Q: What Schottky barrier for electrons has been measured for GaAs (approximate, unannealed contact, with Al)?
A: 0.7 eV.

Task: give the experimental result for Si (n-type Si, thermally evaporated contact, with ErSi2).
Answer: Schottky barrier for electrons 0.273 eV

Task: give the experimental result for SiC (4H, with Ti).
Answer: Schottky barrier for electrons 1.27 eV

Task: give the experimental result for Si ((100) face, 15 s wet etched, possible thin interfacial layer, with Au, 298 K).
Answer: Schottky barrier for electrons 0.99 eV

Q: What Schottky barrier for electrons has been measured for SiO2 (amorphous, film, not adjusted to zero field, with Mg)?
A: 2.25 eV.

Q: What Schottky barrier for electrons has been measured for Ta2O5 (film, gas-anodized oxide, with Au, 298 K)?
A: 1.6 eV.

Q: What Schottky barrier for electrons has been measured for AlAs (F-43m, zincblende, with Pt, 300 K)?
A: 1 eV.

Q: What Schottky barrier for electrons has been measured for SiC (P63mc, (0001) face, 4H, n-type, contact annealed at 400 C, with Ti)?
A: 1.21 eV.

Q: What Schottky barrier for electrons has been measured for GaAs ((100) face, MBE-grown atomically clean surface, BEEM threshold, with Au)?
A: 0.82 eV.

Task: give the experimental result for ZnO ((0001) face, Zn-terminated, n-type, with Pt).
Answer: Schottky barrier for electrons 0.42 eV

Task: give the experimental result for GaAs (n-type; average where reported values spread, with Au, 300 K).
Answer: Schottky barrier for electrons 1.05 eV

Task: give the experimental result for Si (n-type; average where reported values spread, with Ca, 300 K).
Answer: Schottky barrier for electrons 0.4 eV

Task: give the experimental result for ZnS (vacuum-cleaved surface, with Au, 298 K).
Answer: Schottky barrier for electrons 2 eV

Q: What Schottky barrier for electrons has been measured for CdSe (film, evaporated film, with Al)?
A: 0.98 eV.

Task: give the experimental result for GaAs ((110) face, in situ cleaved, n-type, with Au).
Answer: Schottky barrier for electrons 0.88 eV

Task: give the experimental result for InP ((100) face, n-type, in situ cleaned surface, from surface Fermi level, with Au, 298 K).
Answer: Schottky barrier for electrons 0.65 eV